Experimental results

composition & method & melting point [°C] \\
\hline
GdB66 (cubic) & experiment & 2150 \\
HNO3 (solid) & experiment & -41 \\
Cu2Se (Fm-3m, α, antifluorite) & experiment & 1110 \\
Cd & experiment & 320 \\
ZnBr2 (orthorhombic) & experiment & 394 \\
CF4 & experiment & -184 \\
CrCl3(H2O)6 (green, [Cr(H2O)4Cl2]Cl.2H2O) & experiment & 95 \\
Li3AlF6 & experiment & 782 \\
Ti & experiment & 1700 \\
Ce(BrO3)3(H2O)9 (hexagonal, hydrate, decomposes above melting point) & experiment & 49 \\
NbBr5 & experiment & 255 \\
S (γ-S8 (monoclinic)) & experiment & 107 \\